| composition | band gap [eV], measured |
|---|---|
| CaTiO3 | 3.62 |
| CdS (P63mc, wurtzite, 300 K) | 2.48 |
| PbSe (300 K) | 0.29 |
| S (α, 300 K) | 2.6 |